HgI2 (β) by measurement -> melting point 523 K
HgSe (F-43m, zinc blende) by measurement -> melting point 1070 K